compound, source, core-level binding energy [eV]
"Co(OH)2 (film, for Co)", experimental, 780.5
"Cd (N2,3 (4p), for Cd)", experimental, 67